LiI (Tl- or Eu-doped scintillator) | experimental | density 4.06 g/cm³
GaP0.13As0.87 (293 K) | experimental | density 5.2 g/cm³
NiSi2 (Fm-3m, C1 (CaF2 type)) | experimental | density 4.84 g/cm³
SbCl3 (listed as specific gravity) | experimental | density 3.14 g/cm³
SiO2 (cristobalite, tetragonal) | experimental | density 2.32 g/cm³
Cr2Te3 | experimental | density 7 g/cm³
K2B4O7(H2O)4 (orthorhombic, 293 K) | experimental | density 1.919 g/cm³
RbI (240 K) | experimental | density 3.577 g/cm³
Li (293 K) | experimental | density 0.546 g/cm³
BaCO3 (witherite, specific gravity of natural mineral) | experimental | density 4.31 g/cm³
CaTiO3 (Pnma, perovskite, orthorhombic Pbnm, from unit cell) | experimental | density 4.044 g/cm³
MnSn(OH)6 (P42/n, tetrawickmanite) | experimental | density 3.79 g/cm³
Tb (hcp) | experimental | density 8.28 g/cm³
V (Im-3m, A2, 293 K) | experimental | density 6.14 g/cm³
Ca6Si3O11(OH)2 (P-1, dellaite, calculated from X-ray cell) | experimental | density 2.97 g/cm³
TlFeS2 (raguinite, measured specific gravity) | experimental | density 6.4 g/cm³